Band gap
- K₃GeS₃(OH)(H₂O): 3.7 eV
- CdCr₂S₄: 1.6 eV